According to lab measurements, PCl2(NCO) has a melting point of -99 °C.
In the laboratory, HBr (solid) shows a melting point of -86 °C.
According to lab measurements, Cr0.5Li1.5VO4 (Fd-3m, spinel) has a melting point of 910 °C.
According to lab measurements, CuBr has a melting point of 492 °C.
According to lab measurements, Mn2Si has a melting point of 1316 °C.
In the laboratory, Li2MoO4 (R-3, S1_3 type) shows a melting point of 705 °C.
According to lab measurements, CeO2 has a melting point of 2480 °C.
In the laboratory, Li3.55Al0.15SiO4 (solid solution at Al solubility limit) shows a melting point of 1150 °C.
In the laboratory, TiO2 (tetragonal) shows a melting point of 1840 °C.
According to lab measurements, YFe2 (incongruent) has a melting point of 1125 °C.
In the laboratory, ZrCl4 (under 25 atm) shows a melting point of 437 °C.
According to lab measurements, XeF2 (solid) has a melting point of 129 °C.
In the laboratory, K9Na15Al8F48 shows a melting point of 945 °C.
In the laboratory, Cs3YF6 shows a melting point of 1074 °C.
In the laboratory, CoS1.05 shows a melting point of 1100 °C.
According to lab measurements, Au (freezing point) has a melting point of 1064.4 °C.
In the laboratory, KCl (Fm-3m, NaCl type) shows a melting point of 776 °C.
In the laboratory, BaSO4 (Pnma, barite) shows a melting point of 1580 °C.
According to lab measurements, AlI3 has a melting point of 188 °C.
According to lab measurements, AgNO3 has a melting point of 208.6 °C.
According to lab measurements, Cr0.819Ni0.181 (bcc α, solidus) has a melting point of 1525 °C.
In the laboratory, PbCrO4 (P21/c, crocoite) shows a melting point of 844 °C.
In the laboratory, LiI(H2O) shows a melting point of 131 °C.
In the laboratory, U0.659Zr0.341Al2 (Fd-3m, MgCu2 type (C15), solidus) shows a melting point of 1520 °C.
According to lab measurements, Nd2O3 has a melting point of 2211 °C.
In the laboratory, Zn(NO3)2(H2O)2 shows a melting point of 55.4 °C.
In the laboratory, B2H6 (P63/mmc) shows a melting point of -164.8 °C.
In the laboratory, AmF3 shows a melting point of 1393 °C.
According to lab measurements, Mg3Ag has a melting point of 492 °C.
According to lab measurements, UN (Fm-3m, rock salt) has a melting point of 2900 °C.
According to lab measurements, NbC (Fm-3m, halite, approximate) has a melting point of 3500 °C.
According to lab measurements, Al2O3 (polycrystal, α, fibre) has a melting point of 2045 °C.